Researchers measured GaAs (approximate, contact annealed at 350 C, interdiffused, with Al) and found that its Schottky barrier for electrons is 0.87 eV. Researchers measured SrTiO3 ((001) face, n-type, 0.5 wt% Nb-doped, with SrRuO3, 298 K) and found that its Schottky barrier for electrons is 1.31 eV. Researchers measured GaAs (n-type, apparent barrier, as-deposited, inhomogeneous interface, with Al) and found that its Schottky barrier for electrons is 0.74 eV. Researchers measured SiC (P63mc, 4H, monolayer graphene contact, CVD, with C) and found that its Schottky barrier for electrons is 0.91 eV. When Si ((111) face, Pb on Si(111) 7x7 surface, with Pb) is measured, the Schottky barrier for electrons is 0.7 eV. Researchers measured CdS (vacuum-cleaved, with Au) and found that its Schottky barrier for electrons is 0.78 eV. When ZnSe (n-type, with Al, 300 K) is measured, the Schottky barrier for electrons is 0.76 eV. Researchers measured ZnO ((000-1) face, n-type, hydrothermally grown, with Pd, 298 K) and found that its Schottky barrier for electrons is 0.83 eV. When NaCl (evaporated Ag contact, photoelectric threshold and Fowler analysis, with Ag) is measured, the Schottky barrier for electrons is 4.3 eV. Researchers measured ZnO ((000-1) face, low defect density, remote oxygen plasma cleaned, ideality factor 1.3, with Au) and found that its Schottky barrier for electrons is 0.77 eV. Researchers measured Si ((111) face, n-type, with W) and found that its Schottky barrier for electrons is 0.69 eV. Researchers measured GaAs ((001) face, c(4x4) MBE-prepared surface, amorphous LaB6 deposited at room temperature, with LaB6) and found that its Schottky barrier for electrons is 0.7 eV.